As measured, CsV3O8 (monoclinic) is found to have a unit cell of a = 8.2 Å, b = 8.55 Å, c = 5 Å.
AlP was studied experimentally, and its unit cell equals a = 5.46 Å.
As measured, Sr(Sc0.5Os0.5)O3 (Fm-3m, (NH4)3FeF6 type) is found to have a unit cell of a = 8.02 Å.
Nb0.718Zr0.195V0.087 (bcc β solid solution, cold-worked, annealed at 900 C for 1 h) was studied experimentally, and its unit cell equals a = 3.31 Å.
As measured, Rh10Ga17 (derived from TiSi2 type) is found to have a unit cell of a = 5.81 Å, c = 47.46 Å.
ErNi1.85Fe0.15H3.3 (Fd-3m, powder, MgCu2 type) was studied experimentally, and its unit cell equals a = 7.49 Å.
As measured, Ce2Al0.5Si2.5O3.5N3.5 (tetragonal) is found to have a unit cell of a = 7.79 Å, c = 5.07 Å.
ZnGeF6(H2O)6 (R-3) was studied experimentally, and its unit cell equals a = 9.45 Å, c = 9.8 Å.
YbZn (Pm-3m, CsCl type, 298 K) was studied experimentally, and its unit cell equals a = 3.63 Å.
As measured, NaV2O4F is found to have a unit cell of a = 11.32 Å, b = 3.61 Å, c = 4.8 Å.
Al68.9Pd17.1Fe13.9 (Im-3, 1/0 cubic approximant) was studied experimentally, and its unit cell equals a = 15.38 Å.
Cu2BaSnSe4 (orthorhombic) was studied experimentally, and its unit cell equals c = 6.73 Å.